When ThSi2 (I41/amd, Si2Th type, tetragonal) is measured, the unit cell is a = 4.14 Å, c = 14.38 Å. Researchers measured ErCr3S6 (orthorhombic) and found that its unit cell is c = 10.5 Å.